{"formula": "SiC (ceramic, liquid metal with 33.6 at% Si, hot-pressed SiC with B4C, with Ni, 1773 K)", "source": "measured", "work of adhesion [J/m²]": 1.936}
{"formula": "SiC (ceramic, liquid metal, SiC hot-pressed with small B4C addition, with Ni, 1773 K)", "source": "measured", "work of adhesion [J/m²]": 1.936}